Reported measurements

Rh (at 700 nm, polished surface) was studied experimentally, and its reflectance equals 81 %.
As measured, Pt (at 546 nm, cubic) is found to have a reflectance of 70.3 %.
As measured, Cu (visible light) is found to have a reflectance of 81 %.
As measured, TiN (at 650 nm) is found to have a reflectance of 66 %.
As measured, CuSe (P63/mmc, at 580 nm, klockmannite, R1, lower of the anisotropic pair) is found to have a reflectance of 14.4 %.
As measured, NiAs (P63/mmc, niccolite, visible light, in the basal plane) is found to have a reflectance of 52 %.
As measured, Pb5Sb4S11 (at 600 nm, boulangerite, minimum) is found to have a reflectance of 37 %.
As measured, InSb (at 206.6 nm, derived from ellipsometric optical constants, 300 K) is found to have a reflectance of 57.2 %.
As measured, Se (P3121, at 400 nm, trigonal, R1, minimum of anisotropic section) is found to have a reflectance of 28.4 %.
As measured, LiF (at 13000 nm, polished surface) is found to have a reflectance of 3 %.
TlAg2Au3Sb10S10 (at 640 nm, criddleite, R2, higher reflectance of anisotropic section) was studied experimentally, and its reflectance equals 36 %.
As measured, NH4Br (at 23000 nm, solid, residual-ray band) is found to have a reflectance of 6 %.